Reported measurements

composition, source, Debye temperature [K]
"Ta (Bloch-Grüneisen fit to resistivity, resistivity)", measured, 228
"TlBr (Pm-3m, CsCl type, diffraction, 298 K)", measured, 95
"Mn1.08Bi (quenched high-temperature phase (QHTP), approximate, from 1.2-10 K heat capacity, calorimetric)", measured, 145
"CoSb3 (Im-3, skutterudite)", measured, 307
"Na (low-temperature value, T < theta/100, calorimetric)", measured, 152
Zr (0 K), measured, 289
"Pt (low-temperature limit, calorimetric)", measured, 221
"Pd (low-temperature limit, data above 1 K, calorimetric)", measured, 273
"Pd (limit at 0 K, elastic)", measured, 275.5
"CaO (Fm-3m, rock salt, Hill average from single-crystal constants, elastic, 298 K)", measured, 673
Fe3Si, measured, 477
"Ir (Debye fit near T/theta = 0.3, calorimetric)", measured, 290